Reported measurements

compound & method & breakdown field [MV/cm] \\
\hline
Ga0.47In0.53As (approximate, 300 K) & experiment & 0.2 \\
Si3N4 (amorphous, film, film with permittivity 6.7) & experiment & 8.7 \\
BaTa2O6 (film) & experiment & 3.5 \\
Al2O3 (amorphous, film) & experiment & 5 \\
MgF2 (film, evaporated) & experiment & 1 \\
SiO2 (amorphous, film) & experiment & 14 \\
SrTiO3 (approximate, depends on impurities and flaws, 298 K) & experiment & 0.08 \\
Ta2O5 (film, wet anodized) & experiment & 6 \\